Values from experiment

By experiment, one obtains for KNbO3 (orthorhombic) an elastic constant C55 of 25 GPa.
By experiment, one obtains for KY(WO4)2 (dielectric axes frame, X=Nm, Y=Ng, Z=Np) an elastic constant C55 of 41.8 GPa.
Measurements on BaTiO3 (perovskite, ferroelectric, constant electric field, 298 K) yield an elastic constant C55 of 56.2 GPa.
Measurements on Mg1.84Fe0.16SiO4 (olivine, 298 K) yield an elastic constant C55 of 78.3 GPa.
By experiment, one obtains for Mg0.8Fe0.2SiO3 (orthorhombic pyroxene, 298 K) an elastic constant C55 of 76.5 GPa.
By experiment, one obtains for Na2Al2Si3O10(H2O)2 (natrolite) an elastic constant C55 of 24.8 GPa.
By experiment, one obtains for Co2SiO4 (500 K) an elastic constant C55 of 61.9 GPa.
Measurements on Na0.44Ca0.56Al1.56Si2.44O8 (plagioclase) yield an elastic constant C55 of 34.1 GPa.
By experiment, one obtains for Mg2SiO4 (forsterite, 298 K) an elastic constant C55 of 83.8 GPa.
Measurements on Na2SO4 (orthorhombic) yield an elastic constant C55 of 18 GPa.
By experiment, one obtains for BiB3O6 (α, 298 K) an elastic constant C55 of 88 GPa.
By experiment, one obtains for CaSO4 (anhydrite, 298 K) an elastic constant C55 of 26.5 GPa.
By experiment, one obtains for BaSO4 (baryte) an elastic constant C55 of 28.1 GPa.
Measurements on SiO2 (coesite, 298 K) yield an elastic constant C55 of 73 GPa.
By experiment, one obtains for Mg2SiO4 (forsterite (olivine)) an elastic constant C55 of 81.4 GPa.
Measurements on BaMgF4 (293 K) yield an elastic constant C55 of 55.1 GPa.
Measurements on Mg0.8Fe0.2SiO3 (orthorhombic pyroxene, 298 K) yield an elastic constant C55 of 75.5 GPa.
By experiment, one obtains for Co2SiO4 (olivine, 298 K) an elastic constant C55 of 63.9 GPa.
Measurements on Dy (hexagonal, 298 K) yield an elastic constant C55 of 24.27 GPa.
By experiment, one obtains for Si (sample axes, axes 1 and 2 not cube axes) an elastic constant C55 of 76.9 GPa.
By experiment, one obtains for MgSiO3 (enstatite, orthorhombic pyroxene, 298 K) an elastic constant C55 of 76 GPa.
By experiment, one obtains for BeAl2O4 (chrysoberyl, Cr-doped) an elastic constant C55 of 152 GPa.
Measurements on Na2SO4 (thenardite, 298 K) yield an elastic constant C55 of 18 GPa.
Measurements on CoSO4(H2O)7 (monoclinic, unique axis along z) yield an elastic constant C55 of 10.1 GPa.
By experiment, one obtains for U (orthorhombic, adiabatic, 298 K) an elastic constant C55 of 73.4 GPa.
By experiment, one obtains for MgSiO3 (enstatite, orthorhombic, adiabatic, 298 K) an elastic constant C55 of 76 GPa.
Measurements on Fe2SiO4 (550 K) yield an elastic constant C55 of 45.7 GPa.
Measurements on RbTiOPO4 yield an elastic constant C55 of 40 GPa.
Measurements on Co2SiO4 (400 K) yield an elastic constant C55 of 62.9 GPa.
Measurements on Zn (hexagonal, 295 K) yield an elastic constant C55 of 38.79 GPa.
Measurements on Mg2GeO4 (olivine, 298 K) yield an elastic constant C55 of 66.1 GPa.
Measurements on Mg1.8Fe0.2SiO4 (olivine, 298 K) yield an elastic constant C55 of 77 GPa.